Measured properties

composition, source, superconducting temperature [K]
"Ti0.92Fe0.08 (β, quenched from 1000 C)", experimental, 3.2
W3P (D0_e), experimental, 2.26
"UPt3 (hexagonal, upper of two transitions, zero field)", experimental, 0.495
"Y0.9Ca0.1Ba2Cu4O8 (polycrystal, 1-2-4, onset, nominal composition, O2-HIP at 980 C, 18.5% superconducting volume fraction)", experimental, 89.5
Al0.85Ge0.15Nb2.85Ta0.15 (highest measured value), experimental, 20.5
Ta3Sn (low order), experimental, 6.2
Pd5P2, experimental, 0.7
"Nb79.1Sn9.4Al2.1Ge9.4 (Pm-3n, Cr3Si type)", experimental, 8.2
La1.885Sr0.115CuO4, experimental, 33
CsRb2C60, experimental, 33
Zr, experimental, 0.546
"LaMo6S8 (upper end (onset) of transition range, zero pressure)", experimental, 7.12
"W (film, α, sputtered film, approximate)", experimental, 0.015
"NbN (film, ultrathin epitaxial film on SrTiO3)", experimental, 14
"Bi2Sr2CaCu2O8 (Bi2212, varies with oxygen content)", experimental, 85
"SrTiO3 (perovskite, approximate, electron-doped or oxygen-deficient)", experimental, 0.3
Tl2Ba2CaCu2O8 (approximate), experimental, 110
HgBa2CaCu2O6.26, experimental, 123
TlMg (half of normal resistance lost), experimental, 2.7
"YBa2Cu3O7 (film, on MgO, processed at 720 C)", experimental, 87
Sn (zero field), experimental, 3.729
"Bi2Sr2CaCu2O8 (Bi-2212, sample used for thermal conductivity)", experimental, 92
Nb (amorphous), experimental, 5.2
"Ti0.984Cr0.016 (α^m (martensite), as-cast, read from graph)", experimental, 2.9
"ReN (Fm-3m, NaCl type)", experimental, 5
YBa2Cu3O6.95 (perovskite layers), experimental, 94
MgB2, experimental, 38.5
"Nb3Au (Im-3m, A-2 (bcc), disordered, quenched)", experimental, 1.2
Ti2GeC, experimental, 9.8
"Ti0.4V0.5Mo0.1 (polycrystal, β, as-cast)", experimental, 6.2
Fe3Si5Y2 (tP40 (Fe3Sc2Si5)), experimental, 2.4
"V15Nb30Mo30Ir10Pt15 (Pm-3n, A15)", experimental, 4.49